Measured properties

composition	refractive index (measured)
Ca3Ge(SO4)2(OH)6(H2O)3 (P-62c, at 589 nm, schaurteite, in the basal plane)	1.6
LiNbO3 (at 546.08 nm, grown from congruent melt, Li/Nb = 0.946, in the basal plane, 293 K)	2.3
Na2Si2O5 (P21/c, at 589 nm, natrosilite (β), middle principal value)	1.5
NiO (at 671 nm, bunsenite, mineral, lithium light)	2.4
C (Fd-3m, diamond, infrared window material)	2.4
SiO2 (P42/mnm, at 589 nm, stishovite, synthetic, along c)	1.8
KIO3 (at 589 nm, middle principal value)	1.8
CuSO4(H2O)7 (at 589 nm, middle principal value)	1.5
Ca3Fe4(AsO4)4(OH)6(H2O)3 (at 589 nm, mazapilite, natural mineral, along c)	1.8
Rb2AmF6 (greatest principal value)	1.5
SiC (at 671 nm, α, along c)	2.7
NiSO4(H2O)6 (at 656 nm, tetragonal, relative to air, along c)	1.5
PbAl2O4 (at 589 nm, along c)	1.9
Mg(OH)2 (at 589 nm, brucite)	1.6
Na0.8Ca0.2Al1.2Si2.8O8 (at 589 nm, plagioclase (oligoclase), greatest principal value)	1.5
K2SeO4 (Pnma, at 589 nm, H1_6 type, middle principal value)	1.5
ThSiO4 (I41/amd, at 589 nm, thorite, in the basal plane)	1.8
FeAl2 (at 505 nm)	1.8
TiO2 (P42/mnm, rutile, white pigment)	2.7
CuSO4(H2O)5 (at 589 nm, middle principal value)	1.5
KCl (at 1064 nm)	1.5
BaMgF4 (at 532 nm, middle principal value, 298 K)	1.5
PbTiO3 (tetragonal, in the basal plane, 293 K)	2.6
PbBr2 (at 589 nm, least principal value)	2.4
CaTiO3 (Pnma, at 589 nm, perovskite, middle principal value)	2.3
Si (at 700 nm)	3.9
TlBr0.457I0.543 (at 580 nm, KRS-5, smoothed tabulation, 298 K)	2.6
GaP (F-43m, zincblende, 300 K)	3.5
Mg(OH)2 (at 589 nm, brucite)	1.6
Zn (at 589.3 nm, bulk metal)	1.9
K0.6Li0.4NbO3 (tungsten bronze, along c)	2.2
ZnSO4(H2O)7 (at 589 nm, goslarite, single value)	1.5